composition	unit cell (measured)
(NH4)2(SO4)0.92(HAsO4)0.08Te(OH)6	a = 11.382 Å, b = 6.615 Å, c = 13.707 Å
VN0.4 (L'3, subcell of superstructure)	a = 2.84 Å, c = 4.55 Å
Ca2FeMnO5 (brownmillerite)	a = 5.325 Å, b = 15.386 Å, c = 5.479 Å
LiSrAlF6 (P-31c)	a = 5.07 Å, c = 10.19 Å
Ag2Ba6ZnSn4S16 (cubic)	a = 14.684 Å
C2.3F (stage 1 graphite intercalation compound, monoclinic, graphite matrix subcell, b perpendicular to graphite planes, 298 K)	a = 2.29 Å, b = 11.2 Å, c = 2.45 Å
Fe2TiO4 (Fd-3m, ulvöspinel, inverse spinel)	a = 8.535 Å
Na2Ti2Si2O9 (lorenzenite)	a = 14.49 Å, b = 8.7 Å, c = 5.23 Å
Sb (rhombohedral)	a = 4.307 Å, c = 11.273 Å
CoO	a = 4.261 Å
OsAs2 (loellingite)	a = 5.413 Å
CdLi2(PO3)4	a = 9.495 Å, b = 10.15 Å, c = 9.375 Å
MgPbF6 (R-3, LiSbF6 type, 298 K)	a = 5.25 Å, c = 13.96 Å
In0.5Al0.5P (zincblende)	a = 5.653 Å
Sr3ZnNb2O9 (P-3m1, 1:2 ordered hexagonal perovskite)	a = 5.66 Å, c = 6.95 Å
KClO3 (77 K)	a = 4.63 Å, b = 5.568 Å, c = 7.047 Å
Y4Si3S12 (trigonal)	a = 18.779 Å, c = 7.685 Å
Na2UF6 (Fm-3m, α, cubic fluorite)	a = 5.565 Å
Pb3Fe2UO9 (cubic perovskite-related)	a = 8.14 Å
Ru3Sn7 (Im-3m, D8f)	a = 9.35 Å
ZnIn2S4 (polytype VIa)	a = 3.85 Å, c = 74.04 Å
Sr3Al12Ce10Si18O18N36 (cubic)	a = 13.382 Å
ErP	a = 5.595 Å
NiUO4 (powder, α)	a = 4.82 Å, b = 5.188 Å, c = 11.627 Å
KRuO4 (scheelite type)	a = 5.609 Å, c = 12.991 Å
Mn (delta)	a = 3.075 Å
Ba10(PO4)6Cl2 (apatite)	a = 10.28 Å, c = 7.651 Å
Ca10(SiO4)(PO4)4(SO4)F2 (P63/m, apatite)	a = 9.45 Å, c = 6.96 Å
Al1.97Cr0.03O3 (R-3c, powder, corundum, natural ruby, sample Lon)	a = 4.761 Å, c = 12.995 Å
Ti0.3978Al0.6022 (P4/mmm, L1_0)	a = 3.975 Å, c = 4.093 Å
Ca9(H2O)2(PO4)6 (apatite)	a = 9.25 Å, c = 6.88 Å
LaGaO3 (orthorhombic perovskite, Pnma setting, 298 K)	a = 5.491 Å, b = 7.772 Å, c = 5.523 Å